composition	melting point (measured) [°C]
Fe3O4 (magnetite)	1560